{"formula": "Si (dominant recombination level, n-type, for Pt)", "source": "measured", "defect level above the valence band [eV]": 0.42}
{"formula": "Si (double donor, interstitial, for V)", "source": "measured", "defect level above the valence band [eV]": 0.32}
{"formula": "C (film, diamond, acceptor, CVD layers, doping below 1e18 cm-3, for B)", "source": "measured", "defect level above the valence band [eV]": 0.36}
{"formula": "InN (acceptor, Mg on In site, approximate value, for Mg)", "source": "measured", "defect level above the valence band [eV]": 0.1}
{"formula": "GaAs (deep acceptor, one of two Fe levels, for Fe)", "source": "measured", "defect level above the valence band [eV]": 0.52}
{"formula": "InAs (F-43m, zincblende, shallow acceptor, for Sn)", "source": "measured", "defect level above the valence band [eV]": 0.01}
{"formula": "GaAs (deep acceptor, for Fe)", "source": "measured", "defect level above the valence band [eV]": 0.52}
{"formula": "Si (quenched, float zone, for Fe-B pair)", "source": "measured", "defect level above the valence band [eV]": 0.1}